In the laboratory, ZrO2 shows a Young's modulus of 248 GPa.
In the laboratory, W (bcc) shows a Young's modulus of 396 GPa.
According to lab measurements, Al2O3 (R-3c, α, dense, approximate value) has a Young's modulus of 400 GPa.
In the laboratory, SiC (whisker) shows a Young's modulus of 483 GPa.
According to lab measurements, AlN (ceramic, 98% purity) has a Young's modulus of 345 GPa.
In the laboratory, Ni2CoFeV0.5Mo0.2 (polycrystal, 673 K) shows a Young's modulus of 131.8 GPa.
In the laboratory, Al2O3 (pore-free, uncracked) shows a Young's modulus of 378 GPa.
According to lab measurements, SiC (ceramic, technical ceramic, bulk density 3.10 g/cm3) has a Young's modulus of 350 GPa.
In the laboratory, Fe shows a Young's modulus of 211.4 GPa.
In the laboratory, Gd (P63/mmc, α, close-packed hexagonal, 300 K) shows a Young's modulus of 55.8 GPa.
According to lab measurements, Cr0.71Zr0.29N (film, 298 K) has a Young's modulus of 293.1 GPa.
According to lab measurements, AuSn2 (Pbca, orthorhombic) has a Young's modulus of 103 GPa.
According to lab measurements, Ge22As20Se58 (amorphous, glass) has a Young's modulus of 18 GPa.
In the laboratory, SiC shows a Young's modulus of 370 GPa.
According to lab measurements, Ta (93 K) has a Young's modulus of 189 GPa.
In the laboratory, CaB6 (Pm-3m, CaB6 type) shows a Young's modulus of 452 GPa.
According to lab measurements, Al2O3 (R-3c, sapphire, along [0-110]) has a Young's modulus of 425 GPa.
According to lab measurements, HfB2 (hexagonal) has a Young's modulus of 480 GPa.
According to lab measurements, Al0.6Sc0.4N (typical value) has a Young's modulus of 230 GPa.
According to lab measurements, Pt (interconnect wire) has a Young's modulus of 157 GPa.
In the laboratory, ZrC (Fm-3m, B1) shows a Young's modulus of 380.5 GPa.
According to lab measurements, Ti (polycrystal, >99% pure, annealed, 298 K) has a Young's modulus of 107 GPa.
According to lab measurements, Cr2O3 (film, thermally grown oxide scale on Ce-containing 20-25-Nb steel, polished cross-section, 298 K) has a Young's modulus of 296 GPa.
According to lab measurements, Cu (commercial oxygen-free copper, 298 K) has a Young's modulus of 117 GPa.